{"formula": "Cu2O (polaron mass, lighter of two hole masses, at 5 K or lower, 5 K)", "source": "measured", "hole mass [m_e]": 0.58}